Values from experiment

[lab-measured] Ca5(PO4)3Cl (chlorapatite): bulk modulus = 93 GPa
[lab-measured] RbCl (Fm-3m, rock salt, from stiffness constants): bulk modulus = 16.22 GPa
[lab-measured] SrO (Fm-3m, rock salt, from stiffness constants): bulk modulus = 82.37 GPa
[lab-measured] Pb (298 K): bulk modulus = 44.76 GPa
[lab-measured] Sr8(CrO4)2Al12O24 (sodalite type): bulk modulus = 78 GPa
[lab-measured] Rb (isothermal): bulk modulus = 2.3 GPa
[lab-measured] Bi (trigonal, Reuss value derived from single-crystal elastic constants, 300 K): bulk modulus = 32.5 GPa
[lab-measured] KI (Pm-3m, CsCl structure, high-pressure phase, equation-of-state fit extrapolated to zero pressure): bulk modulus = 10.1 GPa
[lab-measured] GdFeO3 (Pnma, GdFeO3-type perovskite, isothermal, from high-pressure compression): bulk modulus = 182 GPa
[lab-measured] KCl (isothermal, 650 K): bulk modulus = 13.2 GPa
[lab-measured] FeO (298 K): bulk modulus = 155 GPa
[lab-measured] MgO (magnesiowustite, isothermal): bulk modulus = 160 GPa
[lab-measured] SrSi2 (P4332, SrSi2 type): bulk modulus = 50.3 GPa
[lab-measured] Cr2GaC (211 MAX phase): bulk modulus = 188 GPa
[lab-measured] Ni2SiO4 (olivine, adiabatic, Hill average of single-crystal constants, 298 K): bulk modulus = 165.3 GPa
[lab-measured] Mg2SiO4 (polycrystal, orthorhombic, 293 K): bulk modulus = 128 GPa
[lab-measured] Nb (isothermal, K' fixed at ultrasonic value): bulk modulus = 171 GPa
[lab-measured] KCl0.402Br0.598 (adiabatic, 298 K): bulk modulus = 16.45 GPa
[lab-measured] H2O (ice, hexagonal, adiabatic, Voigt-Reuss-Hill average, 270 K): bulk modulus = 8.73 GPa
[lab-measured] VB2: bulk modulus = 286 GPa
[lab-measured] SmS (Fm-3m, cubic): bulk modulus = 47.6 GPa
[lab-measured] CuFe2S3 (cubanite, pressure derivative assumed 4): bulk modulus = 55.3 GPa
[lab-measured] Cr2SiO4: bulk modulus = 95 GPa
[lab-measured] Nb0.55Rh0.45 (amorphous): bulk modulus = 204.3 GPa